Laboratory data

In the laboratory, TlInSe2 (tetragonal, 293 K) shows a density of 7.18 g/cm³.
According to lab measurements, IrSb3 (skutterudite) has a density of 9.35 g/cm³.
In the laboratory, Te shows a density of 6.4 g/cm³.
In the laboratory, SnO2 (cassiterite, specific gravity) shows a density of 6.9 g/cm³.
According to lab measurements, Zn5(OH)8Cl2(H2O) (simonkolleite) has a density of 3.34 g/cm³.
In the laboratory, FeCO3 (R-3c, siderite) shows a density of 3.85 g/cm³.
In the laboratory, LiCoVO4 (Fd-3m, powder, spinel, X-ray density) shows a density of 4.24 g/cm³.
In the laboratory, AlF3 (trigonal) shows a density of 3.1 g/cm³.
According to lab measurements, Cu (polycrystal, oxygen-free copper, half-hard temper) has a density of 8.9 g/cm³.
According to lab measurements, Cr3B2 has a density of 6.13 g/cm³.
In the laboratory, SrB6 (cubic) shows a density of 3.43 g/cm³.
According to lab measurements, Zr0.949Y0.051O1.974 (ceramic, tetragonal, 4.7 wt% yttria, 99% dense, sintered with alumina aid) has a density of 6.05 g/cm³.
According to lab measurements, NaBSi3O8 (P-1, reedmergnerite, from X-ray cell) has a density of 2.77 g/cm³.
In the laboratory, LaI3 (Cmcm, PuBr3 type, Ce-doped) shows a density of 5.614 g/cm³.
According to lab measurements, ZrSiO4 (zircon, natural, 298 K) has a density of 4.633 g/cm³.
According to lab measurements, GeS2 (amorphous) has a density of 2.717 g/cm³.
According to lab measurements, Ag0.96Au0.04 (294 K) has a density of 10.85 g/cm³.
According to lab measurements, Co3(PO4)2(H2O)8 (298 K) has a density of 2.769 g/cm³.
In the laboratory, Na2Se shows a density of 2.6 g/cm³.
According to lab measurements, Ca3Cl2CBN (orthorhombic) has a density of 2.53 g/cm³.
In the laboratory, AgBr (Fm-3m, bromyrite, calculated from X-ray cell) shows a density of 6.5 g/cm³.
In the laboratory, Pd2SnCu (Pmmm, cabriite, calculated from measured cell) shows a density of 10.7 g/cm³.
According to lab measurements, Ag3SbS3 (P21/c, pyrostilpnite) has a density of 5.94 g/cm³.
In the laboratory, K2Sn3S7 (calculated from orthorhombic X-ray subcell) shows a density of 2.729 g/cm³.
According to lab measurements, CaMg(CO3)2 (dolomite, given as specific gravity, Fe-free) has a density of 2.86 g/cm³.
In the laboratory, Al2O3 (corundum, ruby, rounded value) shows a density of 4 g/cm³.
In the laboratory, FeAsS (arsenopyrite, specific gravity, natural mineral) shows a density of 6.269 g/cm³.
In the laboratory, BaSi2O5 (Pnma, sanbornite (β), X-ray density) shows a density of 3.774 g/cm³.
In the laboratory, Cs2Cu(SeO4)2(H2O)6 (monoclinic) shows a density of 3.07 g/cm³.
In the laboratory, K2Cr2O7 (P21/c, β) shows a density of 2.56 g/cm³.
According to lab measurements, HF (solid, solid state) has a density of 1.663 g/cm³.
In the laboratory, CoS (sulfur-rich CoS1+x, x = 0.04-0.13) shows a density of 5.45 g/cm³.